Experimental results

formula, source, solid solubility [per cm³]
"LiNbO3 (approximate, for Er, 1373 K)", measured, 1.7e+20
"InP (for Fe, 1088 K)", measured, 4e+17
"GaAs (maximum, for Bi, 1323 to 1423 K)", measured, 8e+18
Si (for Au), measured, 1.2e+17
"Si (for Al, 1423 K)", measured, 2e+19
"InP (plated Cu source, for Cu, 873 K)", measured, 4.5e+15
"Si (maximum equilibrium (retrograde) solubility, for Bi)", measured, 8e+17
"Si (for Co, 973 K)", measured, 4e+11
"InAs (co-doped, Zn/S = 3:1, for Zn+S, 1073 K)", measured, 2.3e+20
"Ge (maximum, for In, 1073 K)", measured, 4e+18
"GaP (F-43m, zinc blende, maximum, for Zn, 1473 K)", measured, 4e+20
"Si (maximum, for C)", measured, 3.5e+17